Laboratory data

Experiments find that CaO (Fm-3m, polycrystal, lime, 98% dense, 298 K) has a transverse speed of sound of 4.8 km/s.
Experiment gives CsCl (Pm-3m, CsCl type, Hill average from single-crystal constants, 286 K) a transverse speed of sound of 1.6 km/s.